Laboratory data

formula & method & bond length [Å] \\
\hline
PaCl5 (shortest, to non-bridging Cl, for Pa-Cl) & experiment & 2.4 \\
Co2Al9 (average over Co-Al contacts, for Co-Al) & experiment & 2.5 \\
Ca3Fe2(SiO4)3 (andradite, mean of six cation-oxygen distances in octahedral site, for Fe-O) & experiment & 2 \\
Cs2B18O28 (P4122, powder, γ, mean over ten O neighbours, for Cs-O, 473.2 K) & experiment & 3.3 \\
Ar (solid, for Ar-Ar) & experiment & 3.8 \\
Ta3TeI7 (P63mc, within Ta3 cluster, for Ta-Ta) & experiment & 3 \\
K2PbCo(NO2)6 (for Pb-O) & experiment & 2.8 \\
Zn3(PO4)2 (C2/c, α, mean over one of two ZnO4 tetrahedra, for Zn-O) & experiment & 2 \\
CrI2 (shortest Cr-X in Jahn-Teller elongated octahedron, for Cr-I) & experiment & 2.7 \\
Au (fcc, derived from measured lattice constant, for Au-Au, 298 K) & experiment & 2.9 \\
KHSeO4 (Se-OH, O is H donor and metal-coordinated, for Se-O) & experiment & 1.7 \\
Si (amorphous, film, hydrogenated a-Si:H, 20 at% H, glow discharge at 520 K, for Si-Si) & experiment & 2.4 \\
Ca2Al2Si3O10(OH)2 (prehnite, mean over octahedral Al-O, for Al-O) & experiment & 1.9 \\
Nb (for Nb-Nb) & experiment & 2.9 \\
LiH (Fm-3m, rock-salt, for Li-H) & experiment & 2 \\
K3Mn(NO)(CN)5 (within nitrosyl ligand, for N-O) & experiment & 1.2 \\